Reported measurements

| compound | unit cell, lab-measured |
|---|---|
| Ca(Sm0.5Ta0.5)O3 (perovskite, monoclinic) | a = 4.05 Å, b = 4.04 Å, c = 4.05 Å |
| BaUO3 (perovskite, pseudo-cubic cell) | a = 4.387 Å |
| HfSe2 (P-3m1, CdI2 type) | a = 3.744 Å |
| AgCd2GaTe4 (F-43m, sphalerite type) | a = 6.375 Å |
| ZrO2 (monoclinic, 298 K) | a = 5.169 Å, b = 5.232 Å, c = 5.341 Å |
| ZrMo2 (Laves) | a = 7.598 Å |
| MgPo (P63/mmc, NiAs type) | a = 4.34 Å |
| CsBi0.6La0.4Nb2O7 (powder, 298 K) | a = 5.496 Å, b = 5.46 Å, c = 11.325 Å |
| Hg3Tl4As8Sb2S20 (vrbaite) | a = 13.399 Å |
| K4.5Sn4(OH)0.5(NH3)1.75 | a = 16.775 Å, b = 13.712 Å, c = 26.038 Å |
| Nd0.3Ho2.7Fe21.2Co6V1.8 (Nd3(Fe,Ti)29 type) | a = 10.494 Å, b = 8.443 Å, c = 9.629 Å |
| K2WCl6 (Fm-3m, K2PtCl6 type) | a = 9.88 Å |